Values from experiment

By experiment, one obtains for HgBa2CuO4 (oxygen-excess HgBa2CuO4+delta) a superconducting temperature of 94 K.

Measurements on Zr yield a superconducting temperature of 0.55 K.

Measurements on Ho(Rh0.85Ru0.15)4B4 (I41/acd, LuRu4B4 type) yield a superconducting temperature of 6.3 K.

By experiment, one obtains for Tl2Ba2Ca2Cu3O10 (ceramic, 2223, tetragonal, zero resistance; as-sintered in O2; nominal Tl1.7Ba2Ca2.3Cu3Oz) a superconducting temperature of 118 K.

By experiment, one obtains for Nb0.75Zr0.25 (Im-3m, bcc solid solution) a superconducting temperature of 11 K.

Measurements on Mo3Al2C (filled beta-Mn type) yield a superconducting temperature of 10 K.

By experiment, one obtains for RuSr1.5Ca0.5PbCu2O8 (Ru-1212 type, tetragonal, zero resistance, nominal composition, calcined at 850 C in oxygen) a superconducting temperature of 10 K.

By experiment, one obtains for HgBa2CaCu2O6 (Hg1212, overdoped) a superconducting temperature of 93 K.

Measurements on HoMo6S8 (Chevrel phase, reentrant, normal again below magnetic ordering) yield a superconducting temperature of 1.8 K.

By experiment, one obtains for Nb3S4 (hexagonal) a superconducting temperature of 4 K.

Measurements on C0.66Th0.13Y0.21 (I-43d, Pu2C3 type) yield a superconducting temperature of 17 K.

By experiment, one obtains for Ge10Ir4Y5 (tP38 (Co4Sc5Si10)) a superconducting temperature of 2.6 K.

Measurements on HgBa2Ca2Cu3O8 (oxygen excess delta, optimum Tc) yield a superconducting temperature of 135 K.

Measurements on Nb (polycrystal, cold-deformed foil, at least 50 um thick) yield a superconducting temperature of 9.3 K.

By experiment, one obtains for SN ((SN)x chains) a superconducting temperature of 0.26 K.

Measurements on Nb3Ge (cubic) yield a superconducting temperature of 24 K.